[measured] KMgClSO4(H2O)3 (298 K): density = 2.131 g/cm³
[measured] SiC (cubic): density = 3.218 g/cm³
[measured] La (P63/mmc, hcp): density = 6.14 g/cm³
[measured] H2O2 (solid, 268.7 K): density = 1.6434 g/cm³